The band gap is 2.4 eV for SiSe2, 2.69 eV for PbVO2(SeO3)F, 2.63 eV for AgGaSiSe4 and 2.58 eV for Ba3SiSe5.